Measured properties

## ZrO2 (monoclinic (baddeleyite))
Measured results
density: 5850 kg/m³

## O2 (C2/m, α)
Measured results
density: 1538 kg/m³

## Li (100 K)
Measured results
density: 546 kg/m³

## Be (polycrystal, standard commercial grade)
Measured results
density: 1850 kg/m³

## Na2SO4 (323 to 373 K)
Measured results
density: 2700 kg/m³

## ZnCO3
Measured results
density: 4440 kg/m³

## Al2O3 (ceramic, sintered ceramic)
Measured results
density: 3950 kg/m³

## WB (tetragonal)
Measured results
density: 15730 kg/m³

## Th (100 K)
Measured results
density: 11740 kg/m³

## Se (at STP)
Measured results
density: 4800 kg/m³

## Mg0.76Fe0.24O (ferropericlase)
Measured results
density: 4157 kg/m³

## NH4VO3 (293 K)
Measured results
density: 2330 kg/m³

## FeO
Measured results
density: 5870 kg/m³

## Tc (isotope 99Tc)
Measured results
density: 11490 kg/m³

## H2 (β)
Measured results
density: 89 kg/m³

## Fe2Al4(SiO4)2O2(OH)4 (P-1, chloritoid)
Measured results
density: 3580 kg/m³

## TiH2 (powder, approximate value)
Measured results
density: 3800 kg/m³

## Ni (298 K)
Measured results
density: 8901 kg/m³

## Co (at STP)
Measured results
density: 8900 kg/m³

## Te (293 K)
Measured results
density: 6240 kg/m³

## Al2O3 (film, thin film)
Measured results
density: 3135.5 kg/m³

## PbO2 (298 K)
Measured results
density: 9640 kg/m³

## CoAl2O4 (Fd-3m, 291 K)
Measured results
density: 4370 kg/m³

## Cu2OCl2
Measured results
density: 4080 kg/m³